According to lab measurements, UO2(NO3)2(H2O)6 (298 K) has a standard entropy of 120.85 cal/(mol K).